Experimental results

Measurements on NdMnGa (Fd-3m, MgCu2 type, Nd to mixed Mn/Ga site, 12 neighbours, for Nd-Mn) yield a bond length of 3.278 Å. Measurements on UGe2 (orthorhombic, for U-U) yield a bond length of 3.85 Å.